C (diamond) | experimental | bulk modulus 442 GPa
Ca0.75Fe4Sb12 (Im-3, polycrystal, filled skutterudite, 99% dense, hand milled and hot pressed, 298 K) | experimental | bulk modulus 73 GPa
ZnO (4-coordinate) | experimental | bulk modulus 142.6 GPa
ScAlO3 (Pnma, orthorhombic perovskite, 298 K) | experimental | bulk modulus 218 GPa
CaMgSi2O6 (C2/c, diopside, adiabatic, 298 K) | experimental | bulk modulus 116.4 GPa
Ag3Co(CN)6 | experimental | bulk modulus 6.5 GPa
Al (polycrystal, fcc, Hill average of single-crystal constants) | experimental | bulk modulus 76.1 GPa
BaSO4 (barite) | experimental | bulk modulus 54.5 GPa